Reported measurements

Cu | measured | Young's modulus 140 GPa
ZnSe (CVD, Raytheon Raytran) | measured | Young's modulus 70 GPa
Te (291 K) | measured | Young's modulus 41.2 GPa
Ce0.9Fe3.5Co0.5Sb12 (polycrystal, skutterudite, CGSR powder) | measured | Young's modulus 131.2 GPa
C (film, diamond, polycrystalline film, 98% dense, isotropic fit) | measured | Young's modulus 940 GPa
ZrB2 (polycrystal average from single-crystal elastic constants, 1373 K) | measured | Young's modulus 490 GPa
NiAl (Pm-3m, polycrystal, B2, 298 K) | measured | Young's modulus 188 GPa
Co (P63/mmc, hcp, 293 K) | measured | Young's modulus 205.8 GPa
Ag | measured | Young's modulus 74.81 GPa
Ti (P63/mmc, polycrystal, alpha (hcp), commercial purity, 773 K) | measured | Young's modulus 72 GPa
Fe78Si10B12 (amorphous) | measured | Young's modulus 128 GPa
Ni (film, electroplated coating on copper) | measured | Young's modulus 166.7 GPa
Ti0.706V0.294 (polycrystal, β (bcc), VRH average of measured single-crystal constants) | measured | Young's modulus 83.4 GPa
Cu (300 K) | measured | Young's modulus 128.2 GPa
Al2O3 (ceramic, 298 K) | measured | Young's modulus 409.2 GPa
V (Im-3m, polycrystal, bcc) | measured | Young's modulus 130.9 GPa